Laboratory data

By experiment, one obtains for Hf (enthalpy of atomization at 298 K, 298 K) a cohesive energy of 619 kJ/mol.
By experiment, one obtains for Co (heat of sublimation at 25 C, 298 K) a cohesive energy of 425 kJ/mol.
Measurements on Fe (bcc, atomization enthalpy at 298 K, 298 K) yield a cohesive energy of 418 kJ/mol.
Measurements on Na (standard enthalpy of atomization, 298 K) yield a cohesive energy of 108 kJ/mol.
Measurements on Zn (standard atomisation enthalpy at 298 K, 298 K) yield a cohesive energy of 130 kJ/mol.
Measurements on Nb (standard enthalpy of atomisation) yield a cohesive energy of 726 kJ/mol.
Measurements on Sn (standard enthalpy of atomisation) yield a cohesive energy of 301 kJ/mol.
Measurements on Tc (atomisation enthalpy at 298.15 K, 298.15 K) yield a cohesive energy of 677 kJ/mol.